Laboratory data

| compound | thermal conductivity [W/(m K)], measured |
|---|---|
| Cu2SnTe3 (sample with excess Te) | 14.4 |